Experimental results

compound	superconducting temperature (measured) [K]
Tl2Mo15Se19 (R-3c)	1.65
Bi2Sr2Ca2Cu3O10 (oxygen content 10+x)	108
URhGe (orthorhombic)	0.25
YRh4B4	10.6
Bi2Sr2Ca2Cu3O10 (nominal ideal oxygen content)	110
In5Bi3 (tetragonal)	4.1
BCMo2 (orthorhombic)	5.4
ZrRh (52 at% Rh)	2.4